Q: What piezoelectric coefficient e31 has been measured for AlN (film, effective thin-film coefficient e31,f)?
A: -1.1 C/m².

Q: What piezoelectric coefficient e31 has been measured for PbZr0.53Ti0.47O3 (film, effective thin-film e31,f, polycrystalline film on Si)?
A: -7.7 C/m².

Q: What piezoelectric coefficient e31 has been measured for Bi0.475Na0.4425K0.025Li0.0075Ba0.05TiO3 (ceramic, poled)?
A: -3.9 C/m².

Task: give the experimental result for Pb0.94Sr0.06Ti0.47Zr0.53O3 (ceramic).
Answer: piezoelectric coefficient e31 -5.2 C/m²

Q: What piezoelectric coefficient e31 has been measured for BaTiO3 (tetragonal 4mm)?
A: -2.6 C/m².

Q: What piezoelectric coefficient e31 has been measured for ZnO (P63mc, wurtzite)?
A: -0.51 C/m².

Q: What piezoelectric coefficient e31 has been measured for PbZr0.45Ti0.55O3 (film, effective thin-film coefficient e31,f, not bulk e31; (111)-textured)?
A: -8.5 C/m².

Q: What piezoelectric coefficient e31 has been measured for Bi0.465Na0.465Ba0.07TiO3 (film)?
A: -14 C/m².